Values from experiment

formula	density (experimental) [g/cm³]
H2O (ice XVI, emptied neon clathrate hydrate)	0.81